Measured properties

## H2O (hexagonal ice, specific gravity of mineral)
Experimental results
density: 0.92 g/cm³

## Ca3(PO4)2 (specific gravity 60/60 F, 289 K)
Experimental results
density: 3.14 g/cm³

## CaTiO3 (perovskite)
Experimental results
density: 4.0439 g/cm³

## Ca3Al2Si3O12 (Ia-3d, grossular garnet, natural mineral)
Experimental results
density: 3.63 g/cm³

## (NH4)2Mn2(CrO4)3 (P213, langbeinite type, 298 K)
Experimental results
density: 2.81 g/cm³

## Zn3(AsO4)2(H2O)8
Experimental results
density: 3.309 g/cm³

## Ga3Br7 (P212121)
Experimental results
density: 3.631 g/cm³

## Ba3(AsO4)2 (R-3m, trigonal)
Experimental results
density: 5.6 g/cm³

## Sm2(Zr0.9Ce0.1)2O7 (ceramic, pyrochlore, theoretical density from XRD cell)
Experimental results
density: 6.6573 g/cm³

## CaC2 (tetragonal)
Experimental results
density: 2.2 g/cm³

## Pd (rounded value, 298 K)
Experimental results
density: 12 g/cm³

## Si (amorphous, film, sputtered, unhydrogenated)
Experimental results
density: 2.29 g/cm³

## ZnCr2S4 (Fd-3m, kalininite, spinel, natural mineral with minor Cu, V and Sb)
Experimental results
density: 4.045 g/cm³

## ZrN (fcc)
Experimental results
density: 7.32 g/cm³

## Be2SiO4 (R-3, phenacite, 298 K)
Experimental results
density: 2.96 g/cm³

## Gd0.4Tb0.6Ni (P21/m, X-ray density)
Experimental results
density: 8.81 g/cm³

## Pr6Ge2.5S14 (hexagonal)
Experimental results
density: 4.74 g/cm³

## Ca2Al(OH)6Cl(H2O)2 (Friedel's salt)
Experimental results
density: 2.06 g/cm³

## Be2SiO4 (phenakite)
Experimental results
density: 2.99 g/cm³

## Be (polycrystal, I-70A grade, slight BeO content)
Experimental results
density: 1.85 g/cm³

## Re (hexagonal, 293 K)
Experimental results
density: 21.04 g/cm³

## SeBr4
Experimental results
density: 3.97 g/cm³

## BaSO4
Experimental results
density: 4.3 g/cm³

## LiFe(PO4)(OH) (tavorite, calculated from X-ray cell)
Experimental results
density: 3.33 g/cm³

## Ce (Im-3m, δ, bcc, phase not stable at 20 C, measurement temperature unclear)
Experimental results
density: 6.7 g/cm³

## PbFe3(PO4)(SO4)(OH)6 (corkite)
Experimental results
density: 4.29 g/cm³

## Ag3AsS3 (proustite, mineral, listed as specific gravity)
Experimental results
density: 5.6 g/cm³

## TaN (hexagonal)
Experimental results
density: 14.34 g/cm³

## CuCl (F-43m, nantokite, 298 K)
Experimental results
density: 4.138 g/cm³

## Pt0.747Ir0.253
Experimental results
density: 21.68 g/cm³

## Ni (approximate)
Experimental results
density: 8.84 g/cm³

## Cu3YTe3 (P-3, trigonal)
Experimental results
density: 6.4 g/cm³